Experiments find that EuAl2 has a Néel temperature of 15 K.
Experiment gives UPt3 (P63/mmc, MgCd3 type, highly reduced ordered moment) a Néel temperature of 5 K.
Experiments find that Fe7Si8O22(OH)2 (amphibole (grunerite)) has a Néel temperature of 45 K.
Experiment gives FeTe2O5Br (P21/c, incommensurate amplitude-modulated order) a Néel temperature of 10.6 K.